Task: give the experimental result for CaSmAlO4 (K2NiF4 type, four short bonds of elongated octahedron, for Al-O, in the basal plane).
Answer: bond length 1.84 Å

Task: give the experimental result for Nb (for Nb-Nb, 298 K).
Answer: bond length 2.858 Å

Task: give the experimental result for CaTe (Fm-3m, rock-salt, for Ca-Te).
Answer: bond length 3.17 Å

Q: What bond length has been measured for BaPo (Fm-3m, NaCl type (B1), for Ba-Po)?
A: 3.56 Å.

Task: give the experimental result for V7O13 (P-1, Magnéli phase, triclinic, V1-V2 sites, between chains, metallic phase, for V-V, 298 K).
Answer: bond length 2.77 Å

Task: give the experimental result for ICl2AlCl4 (monoclinic, terminal Cl in anion, for Al-Cl).
Answer: bond length 2.065 Å

Task: give the experimental result for AlMoB (AlMoB type, oC12, for Al-Mo).
Answer: bond length 2.69 Å

Task: give the experimental result for Mg0.75Fe1.10Mn0.15SiO4 (Pnma, olivine (hortonolite), T site, polyhedron mean, for Si-O).
Answer: bond length 1.629 Å